Laboratory data

Researchers measured VC (300 K) and found that its thermal conductivity is 0.25 W/(cm K).
Researchers measured Cd (purity at least 99.9%, 6 K) and found that its thermal conductivity is 44.2 W/(cm K).
Researchers measured AlAs (F-43m, zincblende, approximate) and found that its thermal conductivity is 0.91 W/(cm K).
Researchers measured SrTiO3 (ceramic, sintered, 373.2 K) and found that its thermal conductivity is 0.053 W/(cm K).
When Pb (Fm-3m, fcc) is measured, the thermal conductivity is 0.34 W/(cm K).
When ZrO2 (1000 K) is measured, the thermal conductivity is 0.02 W/(cm K).
When CdTe (F-43m, zincblende) is measured, the thermal conductivity is 0.06 W/(cm K).
Researchers measured C (amorphous, 298.2 K) and found that its thermal conductivity is 0.0159 W/(cm K).